- Mn0.96Pt1.04 (P4/mmm, CuAuI type, for Mn, 298 K): ordered moment (lab-measured) 4.2 μB
- Fe2.625Cr0.375Al0.5Si0.5 (Fm-3m, powder, DO3, Cr on B and D sites, antiparallel to Fe, nominal composition, for Cr, 10 K): ordered moment (lab-measured) 1.62 μB